Values from experiment

Nb0.339Se0.661 | measured | superconducting temperature 6.1 K
La (α) | measured | superconducting temperature 4.88 K
HgBa2Ca2Cu3O8 (Hg-1223, ideal formula) | measured | superconducting temperature 133 K
Ca12Al14O32 (film, 2e+21 carriers per cm³, C12A7 electride) | measured | superconducting temperature 0.4 K
Pb0.5Sr2.5Y0.5Ca0.5Cu2O7 (oxygen-deficient, O content 7-delta) | measured | superconducting temperature 59 K
TlBa2Ca2Cu3O9 (Tl-1223) | measured | superconducting temperature 117 K
YBa2Cu4O8 (grown in Y2O3 crucible) | measured | superconducting temperature 81 K
Be0.957Re0.043 (cubic, like Be22Re) | measured | superconducting temperature 9.62 K
Tl | measured | superconducting temperature 2.39 K
Pd2Sn (C37) | measured | superconducting temperature 0.41 K
Nb5Mo30Re20Ru35Rh10 (P63/mmc, hcp) | measured | superconducting temperature 6.69 K
Nb0.95Au0.05 (Im-3m, A2, arc-melted, quick-quenched) | measured | superconducting temperature 6 K
ErRh1.1Sn3.6 (reentrant superconductor) | measured | superconducting temperature 1.22 K
GdMo6Se8 | measured | superconducting temperature 5.8 K
TiN | measured | superconducting temperature 5.5 K
La1.4Nd0.4Sr0.2CuO4 (Nd content approximate (about 0.4)) | measured | superconducting temperature 17 K
B2Ir3Th (CaCu5 type) | measured | superconducting temperature 2.09 K
Sr0.86Nd0.14CuO2 (n-type) | measured | superconducting temperature 40 K
Tl2Ba2Ca2Cu3O10 (film, 2223, laser ablated precursor, on MgO) | measured | superconducting temperature 122 K
Nb22Pd18Rh17Sc21Zr22 (Pm-3m) | measured | superconducting temperature 9.7 K
VN | measured | superconducting temperature 9 K
Na2CsC60 (Pa-3, sc) | measured | superconducting temperature 10.5 K
Ti0.5V0.5 (Im-3m, bcc) | measured | superconducting temperature 7.1 K
Al (zero magnetic field, EPT-76 scale) | measured | superconducting temperature 1.1796 K